- BaF2 (migration enthalpy, for F): interstitial migration energy (experimental) 0.78 eV
- BaF2 (for F): interstitial migration energy (experimental) 0.76 eV